Values from experiment

composition	hole mobility (measured) [cm²/(V s)]
CuInSe2 (2.2e+17 carriers per cm³, p-type, Cu:In:Se = 23.7:26.2:50)	30
ZnTe (film, p-type N-doped, sputtered in Ar with 0.1% N2, approximate, Hall)	7
GaN (film, 2e+18 carriers per cm³, p-type, Mg-doped, 300 K)	2.2
GaN (wurtzite, Mg-doped, high hole concentration)	2
Ge (relatively pure material, 300 K)	1900
InP (F-43m, zincblende, low doping, about 1e15 cm-3, 298 K)	150
Si (Fd-3m, diamond, heavy holes, 300 K)	370
GaN (p-type, Ca-implanted layer, sheet carrier density 1.6e12 cm-2, before hydrogenation)	6
Cd0.23Hg0.77Te (film, 2e+15 carriers per cm³, p-type at 40 K, as-grown by MBE at 180 C, Hall, 40 K)	660
Ge (Fd-3m, diamond, lattice (intrinsic) mobility, 300 K)	1900
InAs (F-43m, zinc blende, intrinsic or lightly doped, 300 K)	460
LaSe2 (film, 1.1e+19 carriers per cm³, p-type, selenized at 900 C, on sapphire, Hall)	1.09
Cu2O (approximate, p-type, 298 K)	100
GaN (film, 2e+16 carriers per cm³, Mg-doped p-type, electron-beam irradiated)	8
Bi2Te3 (1.1e+19 carriers per cm³, tetradymite-type, p-type, in the basal plane, Hall, 300 K)	351
GaAs (1e+17 carriers per cm³, doping 1e17 cm-3, read from mobility-doping curves)	300
ZnSe (film, p-type, N-doped, 1.83e17 cm-3 holes at 293 K, Hall, 77 K)	239
CeFe3.5Co0.5Sb12 (Im-3, polycrystal, 5.7e+21 carriers per cm³, filled skutterudite, p-type, 98% dense, Hall, 298 K)	1.5
Ge (film, 5e+16 carriers per cm³, p-type epitaxial film 1.5-3 um on Si(111), 295 K)	1000
CeFe2Co2Sb12 (Im-3, polycrystal, 6.5e+20 carriers per cm³, filled skutterudite, nominal Ce content, Hall, 298 K)	2.9
InSb (approximate value, 300 K)	750
B (R-3m, β-rhombohedral, approximate, thermally activated, drift, 300 K)	0.08
AlAs (maximum (intrinsic or purest) value, 300 K)	135
GaAs (doped 1e17-1e18 cm-3)	400
Hg0.79Cd0.21Te (6e+15 carriers per cm³, p-type, As doped, bulk, as-grown, Hall, 77 K)	600
CoO (Li-doped, exhaustion region, drift, 1200 K)	0.25
Pb0.9Sn0.1Te (7e+18 carriers per cm³, p-type, Bi-doped, 0.005 mole % in mixture, Hall, 77 K)	6200
Si (4e+20 carriers per cm³, p-type, heavily doped)	24
Si (undoped bulk, approximate, 298 K)	460
Si (near-intrinsic impurity level, 400 K)	300
InSb (78 K)	5000
CdTe (F-43m, zincblende)	65